According to lab measurements, (NH4)2SiF6 (Fm-3m, cryptohalite, natural material, slightly impure) has a density of 2.004 g/cm³.
In the laboratory, AlN (P63mc, wurtzite) shows a density of 3.257 g/cm³.